Experimental results

formula, source, magnetic anisotropy constant [MJ/m³]
"Mn0.52Zn0.40Fe2.08O4 (cubic, K1, 298 K)", lab-measured, -0.0001
"Fe0.10Co0.10Ni0.80 (Fm-3m, fcc, K1; alloy percentages not stated as at.% or wt.%, 673 K)", lab-measured, -0.00016
Ni0.8015Fe0.1678W0.0307, lab-measured, 3e-05
"Fe0.10Co0.40Ni0.50 (Fm-3m, fcc, K1; alloy percentages not stated as at.% or wt.%, 671 K)", lab-measured, -0.00087
"Ti0.10Fe2.90O4 (K1, 300 K)", lab-measured, -0.0224
"Sm0.85Tm2.15Fe5O12 (Ia-3d, film, garnet, growth-induced uniaxial Ku, epitaxial film, 1.35 um thick)", lab-measured, 0.0204
"Y3Fe5O12 (K1, doped with 0.17 wt% Ru, no Zn, 77 K)", lab-measured, 0.016
"Gd16Tb6Co78 (amorphous, film, uniaxial constant Ku)", lab-measured, 0.04